Measured properties

Task: give the experimental result for Ce (α (fcc), to α' phase, 298 K).
Answer: transition pressure 51 kbar

Task: give the experimental result for Fe2SiO4 (Pnma, olivine, to spinel structure, 1393 K).
Answer: transition pressure 63 kbar

Task: give the experimental result for NaAlSi2O6(H2O) (analcite I (tetragonal), to monoclinic analcite II, 296 K).
Answer: transition pressure 7 kbar

Task: give the experimental result for CuI (to six-coordinated structure).
Answer: transition pressure 90 kbar